Laboratory data

composition, source, unit cell
TeO2 (tellurite (brookite type)), measured, "b = 5.5 Å, c = 5.59 Å"
"CoFe2O4 (film, spinel, nanocrystalline film, about 700 nm thick)", measured, a = 8.312 Å
"Pb2Ru2O6.5 (F-43m, powder, pyrochlore)", measured, a = 10.252 Å
LaNdO1.75S (trigonal), measured, "a = 4.052 Å, c = 6.958 Å"
"CeHg (A2, possibly ordered as B2)", measured, a = 3.81 Å
"LaK(MoO4)2 (I41/a, scheelite type)", measured, "a = 5.42 Å, c = 12.11 Å"
"TiN (Fm-3m, film, NaCl type, stoichiometric PVD film under compressive stress)", measured, a = 4.25 Å
"ThSiO4 (I41/amd, thorite)", measured, "a = 7.132 Å, c = 6.322 Å"